| compound | refractive index, measured |
|---|---|
| Cu2Cl(OH)3 (Pnma, at 589 nm, atacamite, greatest principal value) | 1.9 |
| KPb2Br5 (P21/c, at 630 nm, monoclinic, greatest principal value) | 2.2 |
| LiInS2 (at 600 nm, along c) | 2.3 |
| HBO2 (P21/c, at 589 nm, monoclinic, HBO2-II, greatest principal value) | 1.6 |